Measured properties

compound	bulk plasmon energy (lab-measured) [eV]
YBa2Cu3O6.8 (loss function maximum at q = 0.1 1/A, in the basal plane)	26
C60 (film, fullerite, pi+sigma plasmon, broad peak, film contains under 10% C70)	28
Te (crystalline)	17
MgO (valence-band plasmon)	22
Si (amorphous)	16
Ca (averaged over plasmon momenta, slightly above long-wavelength limit)	8.8
Sr	8
MgO	22
Ti2AlC	18
In	12
Ca(OH)2	22